Measurements on CaAl4O7 yield a melting point of 1780 °C.
Measurements on WC (hexagonal) yield a melting point of 2850 °C.
Measurements on S (monoclinic β, ideal, melt of S8 rings only) yield a melting point of 119.3 °C.
By experiment, one obtains for Cs2MoO4 a melting point of 936 °C.
Measurements on Cu4NiSi2S7 (incongruent) yield a melting point of 896 °C.
Measurements on Sc (hexagonal) yield a melting point of 1540 °C.
By experiment, one obtains for PdSi a melting point of 901 °C.
By experiment, one obtains for NbO1.006 (congruently melting composition) a melting point of 1940 °C.